## Ce (sublimation enthalpy at 25 C, 298 K)
Measured results
cohesive energy: 423 kJ/mol

## Cs (standard enthalpy of atomisation from standard state, not 0 K)
Measured results
cohesive energy: 78 kJ/mol

## Pd (standard enthalpy of atomization)
Measured results
cohesive energy: 377 kJ/mol

## Cu
Measured results
cohesive energy: 338 kJ/mol

## Pb (enthalpy of formation of monatomic gas at 298 K, 298 K)
Measured results
cohesive energy: 195 kJ/mol

## AgCl (298 K)
Measured results
cohesive energy: 533 kJ/mol

## Ca (atomization enthalpy of standard state, 298 K)
Measured results
cohesive energy: 178 kJ/mol

## Mn (atomization enthalpy at 0 K, 0 K)
Measured results
cohesive energy: 282 kJ/mol